Measured properties

## MnS2O6(H2O)6
Lab-measured results
density: 1.757 g/cm³

## Cu (Fm-3m, copper, specific gravity of mineral)
Lab-measured results
density: 8.94 g/cm³

## BaMg2Fe16O27 (W-type, X-ray density)
Lab-measured results
density: 5.1 g/cm³

## Na4Al3Si3O12Cl (sodalite, mean specific gravity of gem material)
Lab-measured results
density: 2.27 g/cm³

## CsCdSmTe3 (orthorhombic, X-ray density)
Lab-measured results
density: 5.689 g/cm³

## Ag3AsS3 (proustite, pure)
Lab-measured results
density: 5.57 g/cm³

## Fe2SiO4 (fayalite, given as specific gravity)
Lab-measured results
density: 4.39 g/cm³

## B2O3 (amorphous, vitreous, 273 K)
Lab-measured results
density: 1.8766 g/cm³

## FeO(OH) (goethite, specific gravity)
Lab-measured results
density: 4.3 g/cm³

## SiO2 (amorphous, film, PECVD deposited)
Lab-measured results
density: 2.3 g/cm³

## GeTe (943 K)
Lab-measured results
density: 6.008 g/cm³

## MnTiO3 (R-3, pyrophanite, natural mineral, specific gravity)
Lab-measured results
density: 4.54 g/cm³

## NaAlSi3O8 (low albite)
Lab-measured results
density: 2.63 g/cm³

## Ni0.776Fe0.224 (78.5 wt% Ni, quenched from 600 C)
Lab-measured results
density: 8.6 g/cm³

## KAlSi2O6 (leucite, tetragonal)
Lab-measured results
density: 2.49 g/cm³

## C (graphite, theoretical density from X-ray data, 293 K)
Lab-measured results
density: 2.25 g/cm³

## Zn2SiO4 (willemite, specific gravity of gem mineral)
Lab-measured results
density: 4 g/cm³

## Cu5FeS4 (bornite, approximate specific gravity of mineral)
Lab-measured results
density: 5.1 g/cm³

## Pd0.919Cu0.081
Lab-measured results
density: 11.4 g/cm³

## KAlSi3O8 (orthoclase, natural gem)
Lab-measured results
density: 2.56 g/cm³

## Ba3Mn2Fe24O41 (Z-type hexagonal ferrite)
Lab-measured results
density: 5.33 g/cm³

## Cu0.656Zn0.344 (Fm-3m, α (fcc))
Lab-measured results
density: 8.47 g/cm³

## Bi0.8Nd0.2FeO3 (ceramic, X-ray density, nominal composition, minor impurity phases present)
Lab-measured results
density: 8.19 g/cm³

## Pd0.953Ru0.047
Lab-measured results
density: 12.07 g/cm³

## U2N3 (α, body-centered cubic, theoretical (full) density)
Lab-measured results
density: 11.24 g/cm³

## Pb0.88La0.12Zr0.6305Ti0.3395O3 (ceramic, theoretical density from X-ray cell)
Lab-measured results
density: 7.784 g/cm³

## BeCl2
Lab-measured results
density: 1.89 g/cm³

## Re (293 K)
Lab-measured results
density: 21.03 g/cm³

## Ca3Fe2(SiO4)3 (Ia-3d, garnet, natural demantoid with Cr, average specific gravity)
Lab-measured results
density: 3.84 g/cm³

## Ag3AsS3 (R3c, proustite)
Lab-measured results
density: 5.63 g/cm³

## Mo (initial density of shock-wave sample)
Lab-measured results
density: 10.2 g/cm³

## CaCO3 (given as specific gravity, 293 K)
Lab-measured results
density: 2.7102 g/cm³